Laboratory data

[experimental] Sr2FeMoO6 (tetragonal): unit cell = a = 5.57 Å, c = 7.91 Å
[experimental] Tl2VF5(H2O) (Fm-3m, K2PtCl6 type (J1_1)): unit cell = a = 8.47 Å
[experimental] Li (Im-3m, bcc, imperfect sample, slightly larger than pure, 78 K): unit cell = a = 3.491 Å
[experimental] Fe0.8Ru0.2 (hP2): unit cell = a = 2.58 Å, c = 4.14 Å
[experimental] Ca5(PO4)3(OH) (powder, hydroxyapatite, hydrothermal at 200 C, submicron crystals): unit cell = a = 9.42 Å, c = 6.88 Å
[experimental] Cd6Yb (Im-3, cubic 1/1-approximant): unit cell = a = 15.7 Å
[experimental] ErNiB4 (YCrB4 type, 298 K): unit cell = a = 5.792 Å
[experimental] Fe2O3 (powder, α, supported on CeO2-Al2O3, crystallites 32-39 nm): unit cell = a = 5.035 Å, c = 13.741 Å